Measured properties

By experiment, one obtains for Ba3InAs3 (orthorhombic) a unit cell of a = 13.84 Å, b = 4.6 Å, c = 14.45 Å.
Measurements on CrSi (ε cP8) yield a unit cell of a = 4.61 Å.
Measurements on SmMo6S8 (R-3, rhombohedral, hexagonal axes) yield a unit cell of a = 9.09 Å, c = 11.37 Å.
By experiment, one obtains for CaPb3 (Pm-3m, ordered Cu3Au type) a unit cell of a = 4.9 Å.